Experimental results

[experimental] MgSO4(H2O)7 (at 486.1 nm, epsomite, least principal value): refractive index = 1.4
[experimental] FeSn(OH)6 (Pn-3m, at 589 nm, natanite): refractive index = 1.8
[experimental] CaMgSi2O6 (C2/c, at 589 nm, diopside, mean over optical directions): refractive index = 1.7
[experimental] PbFe2(AsO4)2(OH)2 (Cccm, at 589 nm, carminite, greatest principal value): refractive index = 2.1
[experimental] K (at 633 nm): refractive index = 0.051
[experimental] Na0.02Ca0.98Al1.98Si2.02O8 (at 589 nm, plagioclase, natural, unheated, middle principal value): refractive index = 1.6
[experimental] CuBr (at 10600 nm): refractive index = 2
[experimental] Ag (film, at 370 nm, thin film deposited in vacuum): refractive index = 0.06
[experimental] Al6Si2O13 (at 589 nm, mullite): refractive index = 1.7
[experimental] Si3N4 (film, at 500 nm, low-pressure reactive ion plated): refractive index = 2.1
[experimental] CaBa(CO3)2 (at 589 nm, alstonite, artificial crystal, least principal value): refractive index = 1.5
[experimental] HgS (at 630 nm, cinnabar, along c): refractive index = 3.2
[experimental] Y0.8Nb0.2O1.7 (ceramic, at 587.6 nm): refractive index = 2
[experimental] PbMoO4 (at 589 nm, wulfenite, mean index, natural mineral): refractive index = 2.4
[experimental] SrSO4 (at 589 nm, celestite, mean index): refractive index = 1.6
[experimental] Mg3Si4O10(OH)2 (at 589 nm, talc, triclinic, least principal value): refractive index = 1.5
[experimental] Ca2Y(AsO4)(WO4)2 (I41/a, at 589 nm, paraniite-(Y), in the basal plane): refractive index = 1.9
[experimental] TiN0.4C0.6 (at 400 nm): refractive index = 1.6
[experimental] SiO2 (at 589.3 nm, quartz (rock crystal), along c): refractive index = 1.6
[experimental] H2O (at 589 nm, hexagonal ice, lower of the two principal indices): refractive index = 1.3
[experimental] BaB2O4 (R3c, at 643.85 nm, β, in the basal plane): refractive index = 1.7
[experimental] CsBr (at 4300 nm): refractive index = 1.7
[experimental] Ca(PO3)2 (at 589 nm, β, least principal value): refractive index = 1.6
[experimental] CdTe (ceramic, at 10000 nm, hot pressed): refractive index = 2.7